Experimental results

CaAl2Si6O16(H2O)4 (Pc, at 589 nm, yugawaralite, least principal value) | experimental | refractive index 1.492
Pb4Cu4Cl8(OH)8(H2O) (at 589 nm, cumengeite, along c) | experimental | refractive index 1.926
LiAlSi2O6 (at 589 nm, spodumene (kunzite), natural, least principal value) | experimental | refractive index 1.66
CaAl2Si2O8 (at 589 nm, anorthite, natural sample, 98.0 mol% anorthite, greatest principal value) | experimental | refractive index 1.5885
CaSO4(H2O)2 (at 671 nm, gypsum, least principal value, 285 K) | experimental | refractive index 1.5178
Be2SiO4 (at 589 nm, phenacite, single value listed for anisotropic crystal) | experimental | refractive index 1.65
TiO2 (P42/mnm, at 589 nm, rutile, synthetic, along c) | experimental | refractive index 2.903
Ge (at 633 nm, 300 K) | experimental | refractive index 5.62
Ba2Ce(CO3)3F (at 589 nm, zhonghuacerite, along c) | experimental | refractive index 1.565
TeO2 (film, at 589 nm) | experimental | refractive index 1.95
Ca(UO2)3(MoO4)3(OH)2(H2O)11 (at 589 nm, calcurmolite, least principal value) | experimental | refractive index 1.77
Ag3AsS3 (at 576 nm, proustite, in the basal plane) | experimental | refractive index 3.1073
CaF2 (Fm-3m, at 200 nm, fluorite, read from a plotted curve) | experimental | refractive index 1.496
YAlO3 (distorted perovskite, along c) | experimental | refractive index 1.94
PbS | experimental | refractive index 3.7
CuCl (at 633 nm) | experimental | refractive index 1.958
Li2SO4(H2O) (at 589 nm, least principal value) | experimental | refractive index 1.459
LiAlSiO4 (at 589 nm, low eucryptite, trigonal, greatest principal value) | experimental | refractive index 1.587
Mg3B7O13Cl (at 589 nm, boracite, least principal value) | experimental | refractive index 1.658
CaFeSi2O6 (C2/c, at 589 nm, hedenbergite, natural crystal from Tunaberg, least principal value) | experimental | refractive index 1.732
SbTaO4 (at 589 nm, stibiotantalite, middle principal value) | experimental | refractive index 2.404
S (at 589 nm, α, orthorhombic, middle principal value) | experimental | refractive index 2.04
CaCO3 (Pnma, at 587.57 nm, aragonite, least principal value, 493 K) | experimental | refractive index 1.5276
Gd (at 633 nm) | experimental | refractive index 2.15